- UO2 (Fm-3m, fluorite, 296 K): heat capacity (experimental) 63.96 J/(mol K)
- Fe3O4 (2% cation vacancies, 298 K): heat capacity (experimental) 150.31 J/(mol K)
- Si (crystallised silicon, 294.8 K): heat capacity (experimental) 19.94 J/(mol K)
- Ca3Al2O6 (300 K): heat capacity (experimental) 204.7 J/(mol K)
- As: heat capacity (experimental) 25.4 J/(mol K)
- SbI3 (solid): heat capacity (experimental) 96 J/(mol K)
- Ag2S (acanthite, 298 K): heat capacity (experimental) 75.36 J/(mol K)
- BN (F-43m, c-BN, cubic, 298.15 K): heat capacity (experimental) 15.79 J/(mol K)